Reported measurements

- TaS3 (monoclinic): unit cell (experimental) a = 9.515 Å, b = 3.341 Å, c = 14.912 Å
- V58Pd17Si25 (Pm-3n, Cr3Si type, solid solution saturated at 800 C): unit cell (experimental) a = 4.728 Å
- ZnAl2Te4 (298 K): unit cell (experimental) a = 5.904 Å, c = 12.05 Å
- Na2TiO3 (cubic): unit cell (experimental) a = 4.5 Å
- AuSe (α, monoclinic): unit cell (experimental) a = 12.17 Å, b = 3.69 Å, c = 8.38 Å
- KVF4: unit cell (experimental) a = 7.738 Å, b = 7.596 Å, c = 12.28 Å
- EuPO4(H2O)0.5 (P6222, hexagonal): unit cell (experimental) a = 6.91 Å, c = 6.34 Å
- TbCrO3 (orthorhombic): unit cell (experimental) a = 5.291 Å, b = 5.513 Å, c = 7.557 Å
- SrRuO3 (orthorhombic Pbnm): unit cell (experimental) a = 5.57 Å, b = 5.53 Å, c = 7.85 Å
- Ga2Pd5 (Ga2Pd5 type): unit cell (experimental) a = 5.485 Å, b = 4.083 Å, c = 18.396 Å
- (VO)2(P2O7) (monoclinic): unit cell (experimental) a = 7.728 Å, b = 16.588 Å, c = 9.58 Å
- GdCoB4 (298 K): unit cell (experimental) c = 3.462 Å
- NbN (Fm-3m, B1): unit cell (experimental) a = 4.377 Å
- NaBi3O4I2 (LiBi3O4Cl2 type): unit cell (experimental) a = 3.998 Å, c = 13.34 Å
- Na2Ga2SnS6 (β, monoclinic): unit cell (experimental) a = 8.547 Å, b = 11.649 Å, c = 12.494 Å
- K2AlF5 (K2AlF5-3, orthorhombic Pbcn, 293 K): unit cell (experimental) a = 7.184 Å, b = 12.645 Å, c = 19.712 Å
- Sr3Ir2O7 (I4/mmm, tetragonal, Ruddlesden-Popper n = 2): unit cell (experimental) a = 3.896 Å, c = 20.879 Å
- NiSO4(H2O) (dwornikite): unit cell (experimental) a = 6.824 Å, b = 7.594 Å, c = 7.457 Å
- BaSnS3 (monoclinic): unit cell (experimental) a = 24.49 Å, b = 6.36 Å, c = 23.11 Å
- V2AlC (MAX phase): unit cell (experimental) a = 2.91 Å, c = 13.19 Å
- Fe (Fm-3m, γ (fcc), phase stable 912-1394 C): unit cell (experimental) a = 3.647 Å
- Cu2MgSiSe4 (orthorhombic): unit cell (experimental) a = 7.953 Å, b = 6.797 Å, c = 6.507 Å
- Cs2PtBr6 (Fm-3m, K2PtCl6 type): unit cell (experimental) a = 10.65 Å
- Ca (bcc, high-temperature form, stable above 428 C): unit cell (experimental) a = 4.477 Å
- RhTe2 (Pa-3, pyrite, low form): unit cell (experimental) a = 6.441 Å
- Cr3Te4 (monoclinic Cr3S4 type, I2/m setting): unit cell (experimental) a = 6.89 Å, b = 3.94 Å, c = 12.35 Å
- Zn2P4O12(H2O)8: unit cell (experimental) a = 8.61 Å, b = 7.137 Å, c = 7.108 Å
- CoAsS (cubic): unit cell (experimental) a = 5.611 Å
- Pd5In2P2 (α, tetragonal): unit cell (experimental) a = 5.921 Å, c = 8.158 Å
- MgFe2O4 (Fd-3m, spinel, 298 K): unit cell (experimental) a = 8.391 Å
- NbSe2 (hexagonal, low-temperature form): unit cell (experimental) a = 3.45 Å, c = 12.54 Å
- MnTe (P63/mmc, B8): unit cell (experimental) a = 4.144 Å, c = 6.703 Å